Values from experiment

## Zn(OH)2 (290 to 323 K)
Measured results
heat capacity: 17.71 cal/(mol K)

## ZrF4 (298 K)
Measured results
heat capacity: 24.76 cal/(mol K)

## SrCO3 (Pnma, strontianite, 298 K)
Measured results
heat capacity: 19.46 cal/(mol K)

## Cd (300 K)
Measured results
heat capacity: 6.224 cal/(mol K)

## Pt (face-centered cubic)
Measured results
heat capacity: 6.185 cal/(mol K)

## BaO2 (298.15 K)
Measured results
heat capacity: 16.1 cal/(mol K)

## SrS (293 K)
Measured results
heat capacity: 11.64 cal/(mol K)

## Te (hexagonal (trigonal symmetry), 298 K)
Measured results
heat capacity: 6.14 cal/(mol K)

## PbB2O4 (288 to 371 K)
Measured results
heat capacity: 26.5 cal/(mol K)

## W (Zwikker series, 300 K)
Measured results
heat capacity: 5.9 cal/(mol K)

## CeO2 (273 to 373 K)
Measured results
heat capacity: 15.1 cal/(mol K)

## C (graphite, natural graphite, 298 K)
Measured results
heat capacity: 2.038 cal/(mol K)